Experimental results

[lab-measured] SiC (P63mc, (000-1) face, 6H, n-type, C face, with Ti, 300 K): Schottky barrier for electrons = 1.09 eV
[lab-measured] CuInSe2 (I-42d, chalcopyrite, effective barrier height, with Au): Schottky barrier for electrons = 0.5 eV
[lab-measured] ZnS (vacuum cleaved, with In, 300 K): Schottky barrier for electrons = 1.5 eV
[lab-measured] Si ((100) face, n-type Si, with TaSi2): Schottky barrier for electrons = 0.58 eV
[lab-measured] In0.1Ga0.9N (film, 6e+17 carriers per cm³, n-type, contact annealed at 500 C, with Ir): Schottky barrier for electrons = 0.82 eV
[lab-measured] Si (n-type Si, thermally evaporated contact, with ErSi2): Schottky barrier for electrons = 0.273 eV
[lab-measured] SiC (P63mc, (000-1) face, 4H, C face, zero-field barrier, with Ti): Schottky barrier for electrons = 1.2 eV
[lab-measured] Ge ((100) face, apparent, ideality factor 1.49, Ge-rich interlayer at rough interface, with NiGe): Schottky barrier for electrons = 0.5 eV
[lab-measured] SiC (P63mc, (0001) face, 4H, annealed at 600 C, with W): Schottky barrier for electrons = 1.09 eV
[lab-measured] SiC (P63mc, 4H, effective barrier of inhomogeneous contact, corrected for effective area, with Ni2Si): Schottky barrier for electrons = 1.5 eV
[lab-measured] Si (n-type, with Mo): Schottky barrier for electrons = 0.58 eV
[lab-measured] SiC (with Au, 300 K): Schottky barrier for electrons = 1.95 eV
[lab-measured] SrTiO3 ((001) face, Nb-doped n-type substrate, paramagnetic SrRuO3 film, with SrRuO3, 300 K): Schottky barrier for electrons = 1.13 eV
[lab-measured] SiC (P63mc, (0001) face, 6H, n-type, Si face, with Ni, 300 K): Schottky barrier for electrons = 1.29 eV
[lab-measured] InSb ((211) face, n-type, chemically etched surface, with Au, 77 K): Schottky barrier for electrons = 0.076 eV
[lab-measured] GaAs ((110) face, n-type, clean surface, with Al): Schottky barrier for electrons = 0.8 eV